Measured properties

W40Ru40P20 (amorphous) by measurement -> resistivity 210 μΩ cm
Cu0.911Zn0.089 (brass, composition taken as weight percent, 273 K) by measurement -> resistivity 3.6 μΩ cm
Pa by measurement -> resistivity 18 μΩ cm
Nb (polycrystal, 1473.2 K) by measurement -> resistivity 59 μΩ cm
Cr (bcc, 293 K) by measurement -> resistivity 13 μΩ cm
Cu (polycrystal, annealed, 298 K) by measurement -> resistivity 1.7 μΩ cm
NiSi2 (film, thin film, annealed at 900 °C) by measurement -> resistivity 50 μΩ cm
Zn (along c, 298 K) by measurement -> resistivity 6.1 μΩ cm
Li (polycrystal, 100 K) by measurement -> resistivity 1.7 μΩ cm
Fe (298 K) by measurement -> resistivity 9.2 μΩ cm
Au (273 K) by measurement -> resistivity 2.1 μΩ cm
Pu (α, monoclinic, 293 K) by measurement -> resistivity 145 μΩ cm